Band gap
- RbV3Sb5: 0 eV
- ruthenium diantimonide (RuSb2): 0.3 eV